Measured properties

When Ce (for Ce, 1018 to 1064 K) is measured, the activation energy of diffusion is 85 kJ/mol.
Researchers measured Co0.6Mn0.4 (interdiffusion, for Co-Mn, 1133 to 1423 K) and found that its activation energy of diffusion is 241 kJ/mol.